Measurements on Sr2SiS4 (monoclinic) yield a monoclinic angle β of 108.36 °. Measurements on Ag3AsS3 (xanthoconite) yield a monoclinic angle β of 110 °. By experiment, one obtains for CrRbHP3O10 a monoclinic angle β of 118.96 °. By experiment, one obtains for Ca5Si6O17(H2O)5 (clinotobermorite 11 A, monoclinic subcell, A2/m setting) a monoclinic angle β of 97.3 °. By experiment, one obtains for LiAlH4 (monoclinic) a monoclinic angle β of 111.3 °. By experiment, one obtains for MgCa2(CO3)2(B(OH)4)2(H2O)4 (carboborite) a monoclinic angle β of 116.64 °. By experiment, one obtains for Na16Ca16Al48Si72O240(H2O)64 (mesolite) a monoclinic angle β of 90 °. Measurements on Y3Si3O10OH yield a monoclinic angle β of 96.92 °. By experiment, one obtains for CsBiGeS4 (monoclinic) a monoclinic angle β of 110.17 °. By experiment, one obtains for Ho2(WO4)3 a monoclinic angle β of 109.42 °. Measurements on Li3B11O18 (P21/c setting, 293 K) yield a monoclinic angle β of 100.91 °. By experiment, one obtains for CdBi4S7 (monoclinic) a monoclinic angle β of 105.21 °. By experiment, one obtains for Xe2SO3F3AsF6 a monoclinic angle β of 91.28 °. By experiment, one obtains for Cs(B2P2O8(OH)) (monoclinic) a monoclinic angle β of 98.1 °. Measurements on AgZn3H2(AsO4)3 yield a monoclinic angle β of 112.77 °. Measurements on VOSO4(H2O)5 (minasragrite) yield a monoclinic angle β of 110.9 °. Measurements on Cs2Sn3S11 (monoclinic) yield a monoclinic angle β of 124.42 °. By experiment, one obtains for PbMnO2(OH) (quenselite) a monoclinic angle β of 93 °. Measurements on Cu2Se (α, pseudo-monoclinic cell, structure disputed) yield a monoclinic angle β of 120 °. By experiment, one obtains for CaMnBr4(H2O)8 a monoclinic angle β of 112.96 °. By experiment, one obtains for Co(NH4)2(PO3)4 a monoclinic angle β of 101 °. Measurements on K2B6H2O11 (298 K) yield a monoclinic angle β of 91.862 °. Measurements on RbGd(SO4)2(H2O)4 (powder) yield a monoclinic angle β of 96.13 °. Measurements on Ca7.97Mg9.47Fe0.56P12O48 (powder, stanfieldite) yield a monoclinic angle β of 99.964 °.